Values from experiment

Experiment gives Al2O3 (alumina substrate) a linear thermal expansion coefficient of 6.7 10⁻⁶/K.
Experiments find that Fe (873 K) has a linear thermal expansion coefficient of 17 10⁻⁶/K.
Experiment gives KF (Fm-3m, rocksalt, 293 K) a linear thermal expansion coefficient of 31 10⁻⁶/K.
Experiment gives LaSrCoO4 (Ruddlesden-Popper, oxygen-deficient, 573 to 973 K) a linear thermal expansion coefficient of 25 10⁻⁶/K.